Experimental results

[lab-measured] Au2Mn1.4Al0.6: Curie temperature = 314 K
[lab-measured] EuO (zero applied field): Curie temperature = 69.2 K
[lab-measured] BaFe16.65Co1.35O25.65F1.35 (W-type hexaferrite): Curie temperature = 718 K
[lab-measured] La0.6Sr0.4MnO3: Curie temperature = 371 K
[lab-measured] Ni (approximate, rounded value): Curie temperature = 650 K
[lab-measured] NdCd (Pm-3m, CsCl type, sample with excess rare earth): Curie temperature = 105 K
[lab-measured] Tb0.95Y0.05 (antiferro-ferromagnetic transition on warming, large hysteresis, zero-pressure intercept): Curie temperature = 204 K
[lab-measured] Mn2.97Co0.03GaC (Pm-3m, ceramic, cubic perovskite, approximate, from kink in resistivity): Curie temperature = 248 K
[lab-measured] Sr3Fe2WO9 (perovskite, ferrimagnetic): Curie temperature = 370 K
[lab-measured] Dy0.5Y0.5Fe2 (approximate): Curie temperature = 590 K
[lab-measured] Yb2Fe17 (P63/mmc, Th2Ni17 type): Curie temperature = 275 K
[lab-measured] PuP (NaCl type): Curie temperature = 126 K
[lab-measured] BaFe12O19 (M-type hexagonal ferrite, bulk): Curie temperature = 725 K
[lab-measured] Sc3.12In: Curie temperature = 7 K
[lab-measured] La0.75Ca0.25MnO3 (polycrystal, sol-gel, 300 nm grain size): Curie temperature = 224 K
[lab-measured] TaMn2B4: Curie temperature = 780 K
[lab-measured] Fe0.40Ni0.15Pt0.45 (P4/mmm, film, L1_0): Curie temperature = 650 K
[lab-measured] Fe4N: Curie temperature = 761 K
[lab-measured] Ni50Mn25Ga20Fe5 (austenite): Curie temperature = 396 K
[lab-measured] PrOs2 (approximate): Curie temperature = 28 K
[lab-measured] Sr1.95Na0.02FeMoO6 (I4/m, polycrystal, double perovskite, tetragonal I4/m, 83.57% Fe/Mo order, Na content by ICP): Curie temperature = 424 K
[lab-measured] Li0.5FeCr1.5O4 (spinel): Curie temperature = 392 K
[lab-measured] Mn2O3 (I41/amd, γ, tetragonal spinel-like): Curie temperature = 39 K
[lab-measured] MnCo2O4 (spinel): Curie temperature = 200 K
[lab-measured] Ho3Fe5O12 (Ia-3d, garnet): Curie temperature = 567 K
[lab-measured] LaFe4As12 (Im-3, filled skutterudite): Curie temperature = 3.8 K
[lab-measured] Mg0.25Mn1.75SnO4 (Fd-3m, spinel, mean Mn valence 2.14): Curie temperature = 53 K
[lab-measured] Tb (hexagonal, ferromagnetic to helical antiferromagnetic): Curie temperature = 218 K
[lab-measured] Pd0.9985Fe0.0015: Curie temperature = 4.3 K
[lab-measured] Dy0.25Er0.75Al2 (Fd-3m, cubic Laves (MgCu2 type)): Curie temperature = 24 K
[lab-measured] Fe2C: Curie temperature = 653 K
[lab-measured] MnP: Curie temperature = 290 K